Ni (film, polycrystalline film deposited at 273 K) by measurement -> work function 5 eV
CrB2 by measurement -> work function 3.4 eV
SrRuO3 by measurement -> work function 5.3 eV
Pb by measurement -> work function 4.1 eV
Fe2O3 (Richardson constant A = 1.16e-2 A/cm2/K2) by measurement -> work function 3.8 eV
BaB6 (cubic hexaboride, Richardson work function, hot cathode surface) by measurement -> work function 3.5 eV
Cr (approximate value) by measurement -> work function 4.6 eV
U (bcc, 1043 to 1065 K) by measurement -> work function 3.4 eV
PbS ((100) face, cleaved facet) by measurement -> work function 3.5 eV
Yb by measurement -> work function 2.6 eV
CaO by measurement -> work function 1.8 eV
Pt ((111) face) by measurement -> work function 5.9 eV
Ir (Richardson value) by measurement -> work function 5.3 eV
CeO2 (apparent (Richardson) work function, uncertain by 20%) by measurement -> work function 2.7 eV
Ag ((111) face, 298 K) by measurement -> work function 4.5 eV
Mg (polycrystal) by measurement -> work function 3.6 eV
W ((100) face, relative to W foil reference taken as 4.55 eV) by measurement -> work function 4.6 eV
Al (typical value, 293 K) by measurement -> work function 4.2 eV
Th (thermionic) by measurement -> work function 3.4 eV
Ag ((100) face, fcc) by measurement -> work function 4.4 eV
Cr (Im-3m, α, bcc) by measurement -> work function 4.5 eV
NbSi2 by measurement -> work function 4.2 eV
Mo ((111) face) by measurement -> work function 4.5 eV
Re (apparent Richardson value, uncorrected for temperature dependence) by measurement -> work function 5.1 eV